Reported measurements

- MgAl2O4 (spinel, 298 K): standard entropy (measured) 82 J/(mol K)
- HgTe (cubic, 298 K): standard entropy (measured) 111.5 J/(mol K)
- Sb2Se3 (298 K): standard entropy (measured) 211.4 J/(mol K)
- S (rhombic, 298.15 K): standard entropy (measured) 32.07 J/(mol K)
- Mg(OH)2 (298.15 K): standard entropy (measured) 63.18 J/(mol K)
- Na2O (α, 298 K): standard entropy (measured) 75.1 J/(mol K)
- Cs2O2 (298.15 K): standard entropy (measured) 144.34 J/(mol K)
- B4C (298 K): standard entropy (measured) 27.18 J/(mol K)
- Ti2O3 (s-A, 298 K): standard entropy (measured) 78.78 J/(mol K)
- Cu2O (cubic): standard entropy (measured) 92 J/(mol K)
- Na4P2O7 (298 K): standard entropy (measured) 270.29 J/(mol K)
- RbBr (298 K): standard entropy (measured) 108.9 J/(mol K)
- VC (Fm-3m, NaCl type, 298 K): standard entropy (measured) 28.3 J/(mol K)
- Cu2O (298 K): standard entropy (measured) 93.36 J/(mol K)
- Au (298 K): standard entropy (measured) 47 J/(mol K)
- CaFeSi2O6 (C2/c, hedenbergite, 298 K): standard entropy (measured) 175 J/(mol K)
- MoO3 (298 K): standard entropy (measured) 77.822 J/(mol K)
- Th (298 K): standard entropy (measured) 53.79 J/(mol K)
- Ag2FeSnS4 (298 K): standard entropy (measured) 319 J/(mol K)
- Ce2O2S (hexagonal, 298 K): standard entropy (measured) 130.5 J/(mol K)
- Ga2Se3 (α, 298 K): standard entropy (measured) 180 J/(mol K)
- MnO: standard entropy (measured) 59 J/(mol K)
- Co(OH)2 (trigonal): standard entropy (measured) 82 J/(mol K)
- Hg2Cl2 (calomel, 298.15 K): standard entropy (measured) 191.42 J/(mol K)